Laboratory data

U (Im-3m, γ) | experimental | work function 3.45 eV
Be | experimental | work function 4.95 eV
ZnO ((0001) face, polished and annealed) | experimental | work function 4.3 eV
ThO2 (oxide cathode) | experimental | work function 2.6 eV
MoSi2 | experimental | work function 4.73 eV
Pt2Si | experimental | work function 5.6 eV
K | experimental | work function 2.17 eV
Cr (Richardson-Dushman fit) | experimental | work function 4.4 eV
AgCl (Fm-3m, NaCl type) | experimental | work function 4.7 eV
W ((110) face, extrapolated to 0 K from 1845-2136 K) | experimental | work function 4.87 eV
HfC (2000 K) | experimental | work function 3.76 eV
YB6 (film, coating on metal, extrapolated to 0 K from linear high-temperature fit) | experimental | work function 2.2 eV
Ta (value at 0 K) | experimental | work function 4.1 eV
HfC ((100) face, 2000 K) | experimental | work function 3.34 eV
Au (film, (111) face, gold layer grown on W(110)) | experimental | work function 5.3 eV
Ta2O5 | experimental | work function 4.65 eV
Tl | experimental | work function 3.95 eV
Se | experimental | work function 5.6 eV
Mo (A2) | experimental | work function 4.29 eV
Ta0.8Zr0.2C (polycrystal, effective work function for A = 120 A/cm2/K2, vacuum hot-pressed, 1800 K) | experimental | work function 4.01 eV
Mo (capacitor top electrode material) | experimental | work function 4.64 eV
Ca12Al14O32 (C12A7 electride, high electron concentration) | experimental | work function 2.4 eV
Bi (W0 in W = W0 + alpha T, extrapolated to 0 K) | experimental | work function 4.6 eV
Ca24Al28O64 (C12A7 electride, electrons in cages) | experimental | work function 2.4 eV
Al (298 K) | experimental | work function 4.18 eV
LuB6 | experimental | work function 3 eV
NbN | experimental | work function 3.92 eV
TiO2 | experimental | work function 4.7 eV
Pd | experimental | work function 5.12 eV
ZrN (1900 K) | experimental | work function 3.9 eV
VN | experimental | work function 3.56 eV
Si (Fd-3m, diamond, 300 K) | experimental | work function 4.6 eV